Experimental results

Q: What Curie temperature has been measured for Er (P63/mmc, hcp, transition from antiferromagnetic state)?
A: 20 K.

Task: give the experimental result for Zn0.5Ge0.5Fe2O4 (Fd-3m, spinel, approximate, prepared at 950 C in evacuated silica).
Answer: Curie temperature 250 K

Task: give the experimental result for Cr2Ge2Te6.
Answer: Curie temperature 61 K

Q: What Curie temperature has been measured for Fe0.96Ir0.04?
A: 1023 K.

Q: What Curie temperature has been measured for Pr (β)?
A: 9 K.

Task: give the experimental result for Ni50Mn35.5In14.5 (polycrystal, martensite, ribbon annealed 10 min at 1048 K).
Answer: Curie temperature 206 K

Task: give the experimental result for Cu0.3Ni0.7 (film, 23.5 nm thick film, at 1 kOe).
Answer: Curie temperature 295 K

Q: What Curie temperature has been measured for GdPt2?
A: 20 K.

Q: What Curie temperature has been measured for Eu0.96Gd0.04O?
A: 128 K.

Task: give the experimental result for Co2Cr0.02Fe0.98Si.
Answer: Curie temperature 990 K

Q: What Curie temperature has been measured for LaCo13?
A: 1290 K.

Task: give the experimental result for MnAs0.7Sb0.3 (P63/mmc, NiAs type).
Answer: Curie temperature 230 K

Q: What Curie temperature has been measured for Cu(NH4)2Cl4(H2O)2?
A: 0.7 K.

Q: What Curie temperature has been measured for Pr0.4Nd0.6Al2 (in a field of 19 kOe)?
A: 64 K.

Q: What Curie temperature has been measured for BaFe12O19 (magnetoplumbite (M-type))?
A: 723 K.

Q: What Curie temperature has been measured for Sn0.95Fe0.05O2 (dilute magnetic oxide)?
A: 610 K.

Q: What Curie temperature has been measured for Fe0.681Mn0.070Al0.249 (Fm-3m, DO3, ordered alloy)?
A: 524 K.

Task: give the experimental result for GdCo4B.
Answer: Curie temperature 503 K

Task: give the experimental result for Ga0.93Mn0.07As (film, nominal Mn content, 150 nm film on GaAs(001)).
Answer: Curie temperature 80 K

Task: give the experimental result for LaFe11.06Co0.86Si1.08.
Answer: Curie temperature 276 K

Task: give the experimental result for Pr0.5Sr0.5MnO3 (film, epitaxial on LaAlO3 (100)).
Answer: Curie temperature 260 K

Task: give the experimental result for SrRuO3 (Pnma, orthorhombic Pbnm).
Answer: Curie temperature 150 K

Task: give the experimental result for NiFe2O4 (spinel).
Answer: Curie temperature 850 K

Q: What Curie temperature has been measured for MnFe2O4 (Fd-3m, polycrystal, spinel, in 1 kOe field)?
A: 561 K.